Values from experiment

By experiment, one obtains for Sr2Nb2O7 (298.15 K) a heat capacity of 216.6 J/(mol K).
Measurements on SbSI (300 K) yield a heat capacity of 81.3 J/(mol K).
Measurements on W (293 K) yield a heat capacity of 25.2 J/(mol K).
By experiment, one obtains for MgCu2 (mean over 18-100 C, 291 to 373 K) a heat capacity of 73.47 J/(mol K).
Measurements on Pb (mean over 0 to 100 C, 273 to 373 K) yield a heat capacity of 26.9 J/(mol K).
By experiment, one obtains for Rb2U4O11 (298.15 K) a heat capacity of 365.6 J/(mol K).
By experiment, one obtains for CaC2 (I4/mmm, C11, 298 K) a heat capacity of 62.7 J/(mol K).
Measurements on AgI (P63mc, wurtzite, 298 K) yield a heat capacity of 54.64 J/(mol K).